## CuS (P63/mmc, covellite, 298 K)
Experimental results
heat capacity: 47.53 J/(mol K)